TiO2 (at 1060 nm, 298 K) | measured | refractive index 2.6
Sr0.25Ba0.75Nb2O6 (at 633 nm, 4mm, in the basal plane) | measured | refractive index 2.3144
Ca2ThSi8O20 (amorphous, at 589 nm, ekanite, metamict natural mineral) | measured | refractive index 1.5969
KMgCl3(H2O)6 (at 589 nm, carnallite, anisotropic crystal) | measured | refractive index 1.48
CeO2 (film, at 550 nm, wavelength approximate) | measured | refractive index 2.2
BaZnF4 (Cmc21, along c axis (A21am setting), greatest principal value) | measured | refractive index 1.5215
C (diamond, average index) | measured | refractive index 2.41
SiO2 (at 589 nm, keatite, mean index) | measured | refractive index 1.519
Al2O3 (at 589 nm, corundum, ruby, in the basal plane) | measured | refractive index 1.77
HfSe2 (at 589 nm, middle principal value) | measured | refractive index 2.84
Fe9(PO4)4(OH)12 (at 589 nm, laubmannite, least principal value) | measured | refractive index 1.84
(UO2)6SO4(OH)10(H2O)5 (at 589 nm, meta-uranopilite, middle principal value) | measured | refractive index 1.76